Values from experiment

In the laboratory, USb3O10 (3d3/2, for Sb) shows a core-level binding energy of 540.2 eV. According to lab measurements, Sb (4s, relative to valence band top, for Sb) has a core-level binding energy of 152.7 eV.